Laboratory data

Q: What ordered moment has been measured for MnAlF5 (for Mn, 1.2 K)?
A: 4.05 μB.

Q: What ordered moment has been measured for MnO (type-II antiferromagnetic phase, for Mn)?
A: 4.58 μB.

Q: What ordered moment has been measured for KMnF3 (perovskite, for Mn)?
A: 5 μB.

Q: What ordered moment has been measured for FeAs (Pnma, MnP type, double helix, for Fe)?
A: 0.51 μB.

Q: What ordered moment has been measured for Ni3Mn (Pm-3m, Cu3Au type, ordered state, for Mn)?
A: 3.83 μB.

Task: give the experimental result for Ni3Mn (powder, ordered, W = 0.905, for Mn).
Answer: ordered moment 3.18 μB

Task: give the experimental result for UC0.05N0.95 (Fm-3m, NaCl type, for U).
Answer: ordered moment 0.65 μB

Task: give the experimental result for YBa2Cu3O6.35 (powder, at low temperatures, for Cu).
Answer: ordered moment 0.4 μB

Task: give the experimental result for Th2Fe17N2.4 (18h site, for Fe, 85 K).
Answer: ordered moment 2.15 μB

Q: What ordered moment has been measured for Fe0.66Ni0.34 (disordered invar alloy, for Fe, 77 K)?
A: 2.41 μB.

Q: What ordered moment has been measured for Fe (Im-3m, α, spin moment, for Fe, 300 K)?
A: 2.175 μB.

Task: give the experimental result for URhGe (approximate value, for U, along c).
Answer: ordered moment 0.4 μB

Task: give the experimental result for K2FeF5 (extrapolated to 0 K, for Fe, 0 K).
Answer: ordered moment 3 μB

Task: give the experimental result for CrSb2 (Pnnm, marcasite/loellingite type, for Cr, 4 K).
Answer: ordered moment 1.94 μB

Task: give the experimental result for CaMn2O4 (for Mn, along [100]).
Answer: ordered moment 3.6 μB

Q: What ordered moment has been measured for Mn (I-43m, α (A12), 24g2 site, for Mn)?
A: 0.5 μB.

Task: give the experimental result for Y2Fe14B (8j2 site, for Fe, 4.2 K).
Answer: ordered moment 2.8 μB

Task: give the experimental result for CaCuO2 (for Cu).
Answer: ordered moment 0.51 μB

Q: What ordered moment has been measured for HoRh (Pm-3m, for Ho, 1.2 K)?
A: 5.2 μB.

Task: give the experimental result for Cs3CoCl5 (tetragonal, for Co).
Answer: ordered moment 3.2 μB

Task: give the experimental result for DyAl2 (Fd-3m, C15, for Dy).
Answer: ordered moment 9.1 μB

Task: give the experimental result for Cr (average moment per atom, spin density wave, for Cr, 77 K).
Answer: ordered moment 0.4 μB

Task: give the experimental result for NdFeO3 (powder, orthorhombic perovskite, for Fe).
Answer: ordered moment 4.57 μB

Task: give the experimental result for La0.6Sr0.4FeO2.830 (powder, quenched from 1300 C, for Fe, 298 K).
Answer: ordered moment 3.26 μB